With a band gap of 0.86 eV, Ge0.8Si0.2 is a semiconductor. Another example is Na₄MgGe₂Se₆, with a band gap of 2.53 eV.